Experimental results

When KBa2SnS4Cl (tetragonal, calculated from X-ray cell) is measured, the density is 3.9 g/cm³.
Researchers measured NH4Br (cubic, 298 K) and found that its density is 2.4 g/cm³.
When CrF3(H2O)4 is measured, the density is 2.2 g/cm³.
Researchers measured Bi3Te2S (P-3m1, sulphotsumoite, calculated from cell) and found that its density is 8.1 g/cm³.
Researchers measured HgSe (F-43m, zincblende, 300 K) and found that its density is 8.2 g/cm³.
When CrF3 (specific gravity, anhydrous) is measured, the density is 3.8 g/cm³.
Researchers measured PbAs2O4 (298 K) and found that its density is 5.8 g/cm³.
Researchers measured Si3N4 (ceramic, pressureless sintered) and found that its density is 3.2 g/cm³.